LiTaO3 (along a) by measurement -> static permittivity 42.6
Ba2.3La4Ti5.3O18.9 (ceramic, microwave frequency) by measurement -> static permittivity 43
Al2O3 (ceramic, alumina, microwave substrate data) by measurement -> static permittivity 9.7
ZnS (α, hexagonal, at 1 MHz) by measurement -> static permittivity 9.6
Bi2O3 (powder, at 10 GHz, extrapolated from powder-resin mixtures with Lichtenecker's law, density corrected) by measurement -> static permittivity 43
KAl3Si3O10(OH)2 (muscovite, at 22 GHz, natural mineral) by measurement -> static permittivity 8.29
PbZr0.45Ti0.55O3 (film, at 1 kHz, oriented film, along [111]) by measurement -> static permittivity 1100
Ca5Nb2Ti0.2Zr0.8O12 (ceramic, microwave frequency (about 4 GHz)) by measurement -> static permittivity 34